- ErCuTl (P63/mmc, CaIn2 type): unit cell (experimental) a = 4.568 Å, c = 7.065 Å
- Er6CoSi2S14 (hexagonal structure): unit cell (experimental) a = 9.706 Å, c = 5.66 Å
- DyNi2B2C (I4/mmm, 298 K): unit cell (experimental) a = 3.542 Å, c = 10.501 Å
- Ca12Ba(SiO4)4(SO4)2O3 (dargaite): unit cell (experimental) a = 7.187 Å, c = 41.292 Å
- K2TcCl6 (Fm-3m, K2PtCl6 type): unit cell (experimental) a = 9.89 Å
- YBa1.5La0.5Ni0.5Cu2.5O7 (powder, orthorhombic, nominal oxygen content, 7±δ): unit cell (experimental) a = 3.837 Å, b = 3.879 Å, c = 11.642 Å
- BaMn0.5Ta0.5O3 (cubic perovskite): unit cell (experimental) a = 4.076 Å
- B53N (tetragonal, I-tetragonal boron type): unit cell (experimental) a = 8.79 Å, c = 5.08 Å
- Ca2SiO4 (powder, α'L, 1333 K): unit cell (experimental) a = 20.527 Å, b = 9.496 Å, c = 5.59 Å
- CoMnVAl (F-43m, powder, Y structure, 300 K): unit cell (experimental) a = 5.804 Å
- CuClLaNb2O7 (P4/mmm, powder, tetragonal): unit cell (experimental) a = 3.88 Å, c = 11.73 Å
- U3Bi4 (I-43d, Th3P4 type): unit cell (experimental) a = 9.35 Å
- SmNiGa4 (YNiAl4 type): unit cell (experimental) a = 4.118 Å, b = 15.4 Å, c = 6.605 Å
- CaTiO(SiO4) (titanite): unit cell (experimental) a = 7.066 Å, b = 8.705 Å, c = 6.561 Å
- (H3O(H2O)3)2Tc6Br11: unit cell (experimental) a = 9.258 Å, b = 9.211 Å, c = 17.437 Å
- CoSbS (pararammelsbergite type, 298 K): unit cell (experimental) c = 11.664 Å
- Mn0.637Mo0.363 (P42/mnm, σ): unit cell (experimental) a = 9.1 Å, c = 4.74 Å
- Nb15Ni20Ti16Zr29Co19 (polycrystal, bcc, near-equimolar phase in two-phase annealed alloy, composition by EDS): unit cell (experimental) a = 3.093 Å
- LuGaMnO4 (R-3m, (1,1)-type): unit cell (experimental) c = 25.82 Å
- MgFe2O4 (Fd-3m, polycrystal, spinel, quenched from 900 C): unit cell (experimental) a = 8.372 Å
- MgNi2 (hexagonal): unit cell (experimental) a = 4.815 Å, c = 15.802 Å
- NaPdZr2F11 (triclinic): unit cell (experimental) a = 7.91 Å, b = 5.746 Å, c = 5.745 Å
- Cu2HgSnS4 (I-42m, velikite, stannite type): unit cell (experimental) a = 5.554 Å, c = 10.911 Å
- BaNH (powder, tetragonal, below 192 K, deuterated, BaND, 8 K): unit cell (experimental) a = 4.062 Å, c = 6.072 Å
- Gd2CoGe2 (Sc2CoSi2 type, monoclinic, gamma = 118.48 deg): unit cell (experimental) a = 10.647 Å, b = 10.259 Å, c = 4.224 Å
- BiOBr (P4/nmm, PbFCl type, 298 K): unit cell (experimental) a = 3.926 Å, c = 8.103 Å
- La9SmSi6O27 (P63/m, ceramic, apatite): unit cell (experimental) a = 9.692 Å, c = 7.161 Å
- Fe4P2S2O17(H2O)12 (destinezite, triclinic): unit cell (experimental) a = 9.61 Å, b = 10.27 Å, c = 7.36 Å
- CaPdBN (tetragonal): unit cell (experimental) a = 3.774 Å, c = 7.609 Å
- V2C (α, orthorhombic): unit cell (experimental) a = 4.57 Å
- Na3Bi (P63/mmc, Na3As type): unit cell (experimental) a = 5.448 Å, c = 9.655 Å
- H3Na(HCO3)(BO3)(H2O)2 (qilianshanite): unit cell (experimental) a = 16.119 Å, b = 6.928 Å, c = 6.73 Å